Measured properties

compound	refractive index (lab-measured)
Sb2S3 (film, evaporated film)	2.7
(NH4)2Co(SO4)2(H2O)6 (at 486 nm, least principal value)	1.5
Al2O3 (film, typical average for coatings)	1.6
AgGaS2 (at 633 nm, tetragonal (-42m), in the basal plane)	2.5
Be2BO3(OH) (at 589 nm, hambergite, greatest principal value)	1.6
CaZrAl9O15(BO3) (at 589 nm, painite, greatest principal value)	1.8
Mg3Ca(CO3)4 (at 589 nm, huntite, single value for anisotropic crystal)	1.6
MnCO3 (at 589 nm, rhodochrosite, in the basal plane)	1.8
NiPu(NO3)6(H2O)8 (at 589 nm, middle principal value)	1.6
AgBr (at 650 nm)	2.2
Na0.95Ca0.05Al1.05Si2.95O8 (at 589 nm, albite, least principal value)	1.5
SrCl2 (at 589 nm)	1.6
Si (Fd-3m, at 2600 nm, diamond)	3.4
InP (near the band-gap wavelength)	3.4
Sr9Mg(PO3OH)(PO4)6 (R3c, at 589 nm, strontiowhitlockite, natural mineral with some Ca, Ba, Mn, Fe, in the basal plane)	1.6
Fe (at 580 nm, 298 K)	3.4
Ba2NaNb5O15 (at 488 nm, middle principal value, 293 K)	2.4
MgTh(NO3)6(H2O)8 (at 589 nm, least principal value)	1.5
Ca(NO3)2(H2O)4 (at 589 nm, nitrocalcite, greatest principal value)	1.5
CaFeSiO4 (Pnma, at 589 nm, kirschsteinite, least principal value)	1.7
Ca(VO)Si4O10(H2O)4 (Pnma, at 589 nm, cavansite, sample from India, middle principal value)	1.5
H2O (at 589 nm, ice I (hexagonal), along c)	1.3
CBr4 (at 589 nm, monoclinic, least principal value)	1.7
W (at 622 nm, bulk sample)	3.4
Ag3AsS3 (R3c, proustite, in the basal plane)	3
NH4HS (P4/nmm, at 589 nm, B10)	1.7
Cs3ThF7 (at 589 nm)	1.5